Laboratory data

| composition | Debye temperature [K], measured |
|---|---|
| Tm (limit T to 0 K, calorimetric) | 200 |
| Cr (low temperature limit) | 630 |
| Na (P63/mmc, hcp, calorimetric) | 159 |
| EuSe (Fm-3m, cubic) | 176 |